Measured properties

Researchers measured TiC (refractory fibre) and found that its Young's modulus is 450 GPa.
Researchers measured Al2O3 (density 3.80 g/cm3) and found that its Young's modulus is 350 GPa.
Researchers measured HfC (Fm-3m, rocksalt, 298 K) and found that its Young's modulus is 420 GPa.
Researchers measured SiO2 (amorphous, fused silica, fibre or wire, tensile) and found that its Young's modulus is 69 GPa.
When Ti (commercially pure, 298 K) is measured, the Young's modulus is 107 GPa.
Researchers measured Be (hexagonal) and found that its Young's modulus is 305 GPa.
When PbTiO3 (298 K) is measured, the Young's modulus is 81 GPa.
Researchers measured Cd and found that its Young's modulus is 64 GPa.
When Al87La8Ni5 (amorphous) is measured, the Young's modulus is 89 GPa.
When SiO2 (amorphous, Type I, electrically fused quartz) is measured, the Young's modulus is 72 GPa.
Researchers measured C (amorphous, film, filtered cathodic arc DLC, 100 nm on Si, 0.2 mN load, 298 K) and found that its Young's modulus is 280 GPa.
Researchers measured Y (polycrystal, 298 K) and found that its Young's modulus is 63 GPa.
Researchers measured HfC (density 11.94 g/cm3, 298 K) and found that its Young's modulus is 424 GPa.
Researchers measured BaTiO3 (ceramic, piezoelectric ceramic) and found that its Young's modulus is 113 GPa.
When Al2O3 (ceramic, sintered) is measured, the Young's modulus is 370 GPa.
When Pu is measured, the Young's modulus is 97 GPa.
When Ni (purity >98%) is measured, the Young's modulus is 206 GPa.
When W (isotropic average from single-crystal elastic constants, 473 K) is measured, the Young's modulus is 403 GPa.
Researchers measured SiO2 (amorphous) and found that its Young's modulus is 72 GPa.
Researchers measured Ta (bcc, 1273 K) and found that its Young's modulus is 152 GPa.
When BN (ceramic, hot-pressed, perpendicular orientation, 573 K) is measured, the Young's modulus is 24 GPa.
Researchers measured Mg (polycrystal, average modulus, 298 K) and found that its Young's modulus is 41 GPa.
When Al2O3 (polycrystal, α, multi-filament fibre, 15-25 um diameter, typical value) is measured, the Young's modulus is 385 GPa.
When Tc (P63/mmc, polycrystal, hcp, 298 K) is measured, the Young's modulus is 318 GPa.
Researchers measured Ir (quasi-isotropic, 298 K) and found that its Young's modulus is 557 GPa.
When Sb is measured, the Young's modulus is 78 GPa.
Researchers measured Al2O3 (ceramic) and found that its Young's modulus is 368 GPa.
Researchers measured Cu (tensile) and found that its Young's modulus is 128 GPa.
Researchers measured Ce and found that its Young's modulus is 34 GPa.
When Ni75Si8B17 (amorphous) is measured, the Young's modulus is 70 GPa.
When Ti (commercially pure, unalloyed grades, 294 K) is measured, the Young's modulus is 107 GPa.
When CrN (Fm-3m, B1) is measured, the Young's modulus is 324 GPa.